Values from experiment

By experiment, one obtains for NbC (Fm-3m, B1 (NaCl)) a linear thermal expansion coefficient of 7.2 10⁻⁶/K.

By experiment, one obtains for LiTaO3 (linear term of polynomial fit, 25 C reference, along c, 298 K) a linear thermal expansion coefficient of 2.2 10⁻⁶/K.

Measurements on GaAs (298 K) yield a linear thermal expansion coefficient of 5.6 10⁻⁶/K.

Measurements on HfSi2 (298 K) yield a linear thermal expansion coefficient of 8.6 10⁻⁶/K.

By experiment, one obtains for Gd2Fe14B (P42/mnm, mean linear, from Curie temperature to 1000 K) a linear thermal expansion coefficient of 16 10⁻⁶/K.

By experiment, one obtains for Cu6Sn5 (298 to 373 K) a linear thermal expansion coefficient of 20 10⁻⁶/K.

Measurements on USi2 (P6/mmm, β, AlB2 type, along c, 293 to 478 K) yield a linear thermal expansion coefficient of -26 10⁻⁶/K.

By experiment, one obtains for Si3N4 (ceramic, approximate) a linear thermal expansion coefficient of 3 10⁻⁶/K.

Measurements on Gd10(SiO4)6O3 (P63/m, oxyapatite, 1473 K) yield a linear thermal expansion coefficient of 9 10⁻⁶/K.

Measurements on Cu2O (123 to 473 K) yield a linear thermal expansion coefficient of 1.9 10⁻⁶/K.

By experiment, one obtains for Y (polycrystal, hcp, typical values, averaged from single-crystal data, 100 K) a linear thermal expansion coefficient of 10 10⁻⁶/K.

By experiment, one obtains for NaF (573 K) a linear thermal expansion coefficient of 38 10⁻⁶/K.

Measurements on HfB2 (P6/mmm, AlB2 type, temperature range uncertain, 273 to 1273 K) yield a linear thermal expansion coefficient of 5.3 10⁻⁶/K.

By experiment, one obtains for CuInTe2 (I-42d, chalcopyrite, 293 to 673 K) a linear thermal expansion coefficient of 8.8 10⁻⁶/K.

Measurements on TbBaCo3ZnO7 yield a linear thermal expansion coefficient of 9.4 10⁻⁶/K.

By experiment, one obtains for H2O (ice, 273 K) a linear thermal expansion coefficient of 53 10⁻⁶/K.